{"formula": "BN (ceramic, α, hot-pressed, perpendicular to pressing direction, 623 K)", "source": "lab-measured", "Young's modulus [GPa]": 23.83}
{"formula": "Cr2AlC (polycrystal, hot-pressed at 1400 C for 1 h, 298 K)", "source": "lab-measured", "Young's modulus [GPa]": 278}
{"formula": "Ni (unmagnetized, 273 K)", "source": "lab-measured", "Young's modulus [GPa]": 207}
{"formula": "Si (polycrystal, polysilicon film)", "source": "lab-measured", "Young's modulus [GPa]": 150}
{"formula": "SiC (β)", "source": "lab-measured", "Young's modulus [GPa]": 468}
{"formula": "TiC (fcc)", "source": "lab-measured", "Young's modulus [GPa]": 400}
{"formula": "Mn", "source": "lab-measured", "Young's modulus [GPa]": 191}
{"formula": "(ZrO2)0.972(Y2O3)0.028 (ceramic, sintered, density 5.853 g/cm3)", "source": "lab-measured", "Young's modulus [GPa]": 201}
{"formula": "ZrN (Fm-3m, B1)", "source": "lab-measured", "Young's modulus [GPa]": 510}
{"formula": "Al2O3 (R-3c, sapphire, from reduced modulus)", "source": "lab-measured", "Young's modulus [GPa]": 410}
{"formula": "Si (Fd-3m, diamond, along [110], 298 K)", "source": "lab-measured", "Young's modulus [GPa]": 170}
{"formula": "AlN (whisker, along its axis)", "source": "lab-measured", "Young's modulus [GPa]": 345}
{"formula": "BeO", "source": "lab-measured", "Young's modulus [GPa]": 375}
{"formula": "TaBe12 (ceramic, 1783 K)", "source": "lab-measured", "Young's modulus [GPa]": 68.9}
{"formula": "UO2 (polycrystal, cubic, polycrystal average from single-crystal data, 293 K)", "source": "lab-measured", "Young's modulus [GPa]": 230}
{"formula": "Ti0.5Al0.5N (film, approximate, sputtered coating, residual stress -1.5 GPa)", "source": "lab-measured", "Young's modulus [GPa]": 450}
{"formula": "Bi", "source": "lab-measured", "Young's modulus [GPa]": 34.1}
{"formula": "Al2O3 (ceramic, 293 K)", "source": "lab-measured", "Young's modulus [GPa]": 343}
{"formula": "Si (average value, silicon substrate)", "source": "lab-measured", "Young's modulus [GPa]": 143}
{"formula": "C (Fd-3m, diamond, 298 K)", "source": "lab-measured", "Young's modulus [GPa]": 1141}
{"formula": "Zr2Be17 (hexagonal, 1644 K)", "source": "lab-measured", "Young's modulus [GPa]": 138}
{"formula": "Mg (cph)", "source": "lab-measured", "Young's modulus [GPa]": 45}
{"formula": "SiO2 (amorphous, fused quartz)", "source": "lab-measured", "Young's modulus [GPa]": 72.5}
{"formula": "TiN (film, 300 nm RF-sputtered film on Zr60Ni10Cu20Al10 metallic glass, substrate effect removed with analytical model)", "source": "lab-measured", "Young's modulus [GPa]": 415.6}